In the laboratory, Li (for Li) shows an activation energy of diffusion of 13 kcal/mol.

According to lab measurements, Ag (polycrystal, for In, 1043 to 1213 K) has an activation energy of diffusion of 42 kcal/mol.